Measured properties

H2O (hexagonal ice, 250 K) by measurement -> elastic constant C55 2.88 GPa
CuGeO3 (300 K) by measurement -> elastic constant C55 35.3 GPa